Experimental results

Q: What unit cell has been measured for Bi2FeNbO7 (Fd-3m, cubic pyrochlore, nominal composition)?
A: a = 10.53 Å.

Task: give the experimental result for V2O5 (film, orthorhombic, sputtered, h00 oriented).
Answer: unit cell a = 11.51 Å, c = 4.4 Å

Q: What unit cell has been measured for Br2 (iodine type, 123 K)?
A: a = 4.48 Å, b = 6.67 Å, c = 8.72 Å.

Task: give the experimental result for Ru(NH3)5N2I2 (cubic).
Answer: unit cell a = 10.94 Å